Reported measurements

- Al (approximate value, for Al): activation energy of diffusion (measured) 1.4 eV
- Cu (for Zn): activation energy of diffusion (measured) 2 eV
- Si (amorphous, film, undoped a-Si:H, 14.3 at.% H, for H): activation energy of diffusion (measured) 1.5 eV
- Ag (lattice self-diffusion, for Ag): activation energy of diffusion (measured) 2 eV
- Cu (at 29.08% Zn, for Zn): activation energy of diffusion (measured) 1.8 eV
- Fe (γ, for C): activation energy of diffusion (measured) 1.4 eV
- Si (intrinsic, for Si): activation energy of diffusion (measured) 4.7 eV
- AgCl (Fm-3m, NaCl type, for Ag): activation energy of diffusion (measured) 0.9 eV
- Nb (impurity diffusion, for C): activation energy of diffusion (measured) 1.4 eV
- InSb (for Cu, 473 to 773 K): activation energy of diffusion (measured) 1.1 eV
- MgO (for Ba, 1281 to 1997 K): activation energy of diffusion (measured) 3.4 eV
- Si (for Ir, 1223 to 1523 K): activation energy of diffusion (measured) 1.3 eV
- Ti (Im-3m, β, for H): activation energy of diffusion (measured) 0.29 eV
- AgI (β, for Ag, 293 to 418 K): activation energy of diffusion (measured) 0.62 eV
- GaAs (for Ag, 773 to 1423 K): activation energy of diffusion (measured) 0.8 eV
- InSb (for Sb): activation energy of diffusion (measured) 4.3 eV
- Si (interstitial Fe, best fit of many reported data, for Fe, 273 to 523 K): activation energy of diffusion (measured) 0.67 eV
- GaAs (for Ag): activation energy of diffusion (measured) 1.5 eV
- Cu (for Ni): activation energy of diffusion (measured) 2.5 eV
- InP (for In): activation energy of diffusion (measured) 3.9 eV